[measured] Cu12.08Sb4.06S13 (I-43m, tetrahedrite): unit cell = a = 10.327 Å
[measured] Np (β, tetragonal): unit cell = a = 4.897 Å, c = 3.388 Å